{"formula": "Ti (α, 298 K)", "source": "experimental", "standard entropy [J/(mol K)]": 30.37}
{"formula": "NaBO2(H2O)4 (298 K)", "source": "experimental", "standard entropy [J/(mol K)]": 230}
{"formula": "Li2Si2O5 (298.15 K)", "source": "experimental", "standard entropy [J/(mol K)]": 125.51}
{"formula": "Na2WO4 (cubic, 298 K)", "source": "experimental", "standard entropy [J/(mol K)]": 160.7}
{"formula": "B (R-3m, β-B, 298 K)", "source": "experimental", "standard entropy [J/(mol K)]": 5.9}
{"formula": "Nd2(SO4)3 (298.15 K)", "source": "experimental", "standard entropy [J/(mol K)]": 288.3}
{"formula": "BN (298 K)", "source": "experimental", "standard entropy [J/(mol K)]": 14.8}
{"formula": "KHF2", "source": "experimental", "standard entropy [J/(mol K)]": 105}
{"formula": "KAl3Si3O10(OH)2 (muscovite (ordered), 298 K)", "source": "experimental", "standard entropy [J/(mol K)]": 287.7}
{"formula": "SnO (romarchite)", "source": "experimental", "standard entropy [J/(mol K)]": 57.17}
{"formula": "FePO4(H2O)2", "source": "experimental", "standard entropy [J/(mol K)]": 171}
{"formula": "NaTe (298 K)", "source": "experimental", "standard entropy [J/(mol K)]": 83.7}
{"formula": "NaAlSi2O6 (C2/c, C2/c pyroxene, 298.15 K)", "source": "experimental", "standard entropy [J/(mol K)]": 134.72}
{"formula": "SiC (hexagonal α, 298 K)", "source": "experimental", "standard entropy [J/(mol K)]": 16.48}
{"formula": "Al (298 K)", "source": "experimental", "standard entropy [J/(mol K)]": 28.702}
{"formula": "FeS2 (pyrite, 298 K)", "source": "experimental", "standard entropy [J/(mol K)]": 52.9}